Zr5Si3 is a metallic conductor, and has no band gap. For Ru2Zr, the band gap is zero.